Laboratory data

By experiment, one obtains for Sb (3p3/2, for Sb) a core-level binding energy of 766.3 eV.

By experiment, one obtains for KCl (2p3/2, for Cl) a core-level binding energy of 198.5 eV.

Measurements on WO3 (4f7/2, for W) yield a core-level binding energy of 35.2 eV.

Measurements on Cr2O3 (powder, 1s, C 1s at 285 eV, for O) yield a core-level binding energy of 531.1 eV.